Researchers measured U (5p3/2, for U) and found that its core-level binding energy is 194.8 eV.

When Tm (3d5/2, for Tm) is measured, the core-level binding energy is 1468 eV.

Researchers measured La0.90Sr0.10CrO3 (3d5/2, C 1s at 284.8 eV, for La) and found that its core-level binding energy is 834.4 eV.

Researchers measured V2O5 (O 1s, relative to Fermi level, for O) and found that its core-level binding energy is 529.6 eV.

Researchers measured Fe2O3 (Fe 2p3/2, for Fe) and found that its core-level binding energy is 711 eV.

When Bi2MoO6 (powder, Mo 3d3/2, for Mo) is measured, the core-level binding energy is 235.5 eV.

When BaMn0.7Cu0.3O3 (Cu 2p3/2, deconvoluted Cu(II) weak-interaction component, nominal composition, for Cu) is measured, the core-level binding energy is 934.5 eV.

When Ga (3p3/2, for Ga) is measured, the core-level binding energy is 100 eV.

When C3N4 (powder, graphitic, N 1s, N-(C)3 nitrogen, with under 1 wt% Pt-Ir deposited, for N) is measured, the core-level binding energy is 400 eV.

Researchers measured ZnO (P63mc, film, wurtzite, Zn 2p3/2, for Zn) and found that its core-level binding energy is 1021.4 eV.

When Yb2O3 (4d5/2, for Yb) is measured, the core-level binding energy is 186 eV.

Researchers measured Cd (3p3/2, for Cd) and found that its core-level binding energy is 618.2 eV.